Laboratory data

Experiment gives GeCl2 a melting point of 74.6 °C.